Experimental results

K2PtCl4 (least principal value) by measurement -> refractive index 1.552
BeF2 (at 590 nm) by measurement -> refractive index 1.33
SiO2 (amorphous, at 155 nm) by measurement -> refractive index 1.702
Al2O3 (at 694.3 nm, ruby, doped with 0.05 wt% Cr2O3, in the basal plane, 298 K) by measurement -> refractive index 1.763
NaFe3(SO4)2(OH)6 (R3m, at 589 nm, natrojarosite, along c) by measurement -> refractive index 1.75
Sb2O3 (powder, white pigment, average index) by measurement -> refractive index 2.09
As2Se3 (amorphous, at 7000 nm) by measurement -> refractive index 2.7753
ZnO (average index) by measurement -> refractive index 2.06
AlP (F-43m, zincblende, 300 K) by measurement -> refractive index 3.027
KNO3 (Pnma, at 589 nm, niter, least principal value) by measurement -> refractive index 1.333
K2(UO2)2(VO4)2(H2O)3 (at 589 nm, carnotite) by measurement -> refractive index 1.93
Na2SiO3 (at 589 nm, greatest principal value, 298 K) by measurement -> refractive index 1.528
BaF2 (film, at 550 nm, indicative, varies with preparation) by measurement -> refractive index 1.48
Be2(OH)(BO3) (Pbca, at 589 nm, hambergite, natural crystal, Madagascar, middle principal value) by measurement -> refractive index 1.5873
NaAlSi3O8 (at 589 nm, low albite, Al,Si-ordered, middle principal value) by measurement -> refractive index 1.533
Sc2B2O5F2 (at 589 nm) by measurement -> refractive index 1.598
CaCO3 (R-3c, at 656.3 nm, calcite, in the basal plane, 291 K) by measurement -> refractive index 1.6544
TiO2 (film, at 640 nm, ALD film, 60 nm thick, 378 K) by measurement -> refractive index 2.367
Al2SiO5 (at 589 nm, kyanite, greatest principal value) by measurement -> refractive index 1.731
TiO2 (I41/amd, powder, anatase, pigment, single average value) by measurement -> refractive index 2.55
BaB2O4 (at 632.8 nm, in the basal plane) by measurement -> refractive index 1.668
SiO (film, at 550 nm) by measurement -> refractive index 2
FeZn(SO4)2(OH)(H2O)7 (P21/c, at 589 nm, zincobotryogen, least principal value) by measurement -> refractive index 1.542
La(Ag(CN)2)3(H2O)3 (at 589 nm, greatest principal value) by measurement -> refractive index 1.699
TiO2 (P42/mnm, rutile, visible light, in the basal plane, 300 K) by measurement -> refractive index 2.6
K2Mg(SO4)2(H2O)6 (P21/c, at 589 nm, picromerite, greatest principal value) by measurement -> refractive index 1.4755
Al2O3 (R-3c, at 589 nm, corundum, single value) by measurement -> refractive index 1.77
Si (at 1000 nm) by measurement -> refractive index 3.6
Mg2Ca5O(SiO3)6 (at 589 nm, greatest principal value) by measurement -> refractive index 1.635
CaSO4 (Cmcm, at 687 nm, anhydrite, Fraunhofer B line, middle principal value, 291 K) by measurement -> refractive index 1.5725
K3H(SO4)2 (at 589 nm, monoclinic, greatest principal value) by measurement -> refractive index 1.5259
BaSO4 (Pnma, at 589 nm, baryte, least principal value, 293 K) by measurement -> refractive index 1.6361